## ZnS0.072Se0.928 (higher-frequency of two TO modes)
Measured results
zone-centre TO phonon: 296.5 cm⁻¹

## SiC (cubic)
Measured results
zone-centre TO phonon: 796 cm⁻¹

## BaO (Fm-3m, NaCl type)
Measured results
zone-centre TO phonon: 132 cm⁻¹

## Si (first-order Raman mode, ambient pressure)
Measured results
zone-centre TO phonon: 520.7 cm⁻¹

## KI (Fm-3m, NaCl structure, 95 K)
Measured results
zone-centre TO phonon: 107 cm⁻¹

## CdTe (film, 298 K)
Measured results
zone-centre TO phonon: 146 cm⁻¹

## Ge
Measured results
zone-centre TO phonon: 302.6 cm⁻¹

## ZnO (E1)
Measured results
zone-centre TO phonon: 407 cm⁻¹